{"formula": "ZnAl2O4 (Fd-3m, H1_1 (spinel type))", "source": "lab-measured", "unit cell": "a = 8.1 Å"}
{"formula": "Al60.3Cu30Fe9.7 (pentagonal quasicrystal, period along the fivefold axis, annealed at 708 C)", "source": "lab-measured", "unit cell": "c = 84.49 Å"}
{"formula": "KAl3Si3O10(OH)2 (muscovite)", "source": "lab-measured", "unit cell": "a = 5.199 Å, b = 9.027 Å, c = 20.106 Å"}
{"formula": "La0.95Zn0.05FeO3 (powder, orthorhombic perovskite)", "source": "lab-measured", "unit cell": "a = 5.568 Å, b = 7.849 Å, c = 5.548 Å"}